Experiments find that Al (along [100]) has a shear modulus of 28.45 GPa. Experiments find that Ag (drawn) has a shear modulus of 29.4 GPa. Experiment gives H2O (hexagonal ice, Hill average from single-crystal elastic constants, 200 K) a shear modulus of 3.72 GPa. Experiments find that Al (fcc, low-temperature limit) has a shear modulus of 29.29 GPa. Experiments find that MnO (Fm-3m, rock salt, Hill average from single-crystal constants, 280 K) has a shear modulus of 69 GPa. Experiments find that NaCl (from single-crystal constants, sqrt(c44(c11-c12)/2), 300 K) has a shear modulus of 15 GPa. Experiments find that C (Fd-3m, film, diamond, nanocrystalline film, softened by grain boundaries) has a shear modulus of 367 GPa. Experiment gives W (Im-3m, bcc, 298 K) a shear modulus of 155.4 GPa. Experiments find that Co2SiO4 (olivine, Hill average of single-crystal constants, 298 K) has a shear modulus of 62 GPa. Experiment gives Hg2Cl2 (tetragonal, Hill average of single-crystal constants, 298 K) a shear modulus of 6.87 GPa. Experiments find that Cd (hexagonal) has a shear modulus of 24 GPa. Experiments find that Al (minimum over crystal directions, 298 K) has a shear modulus of 24.5 GPa.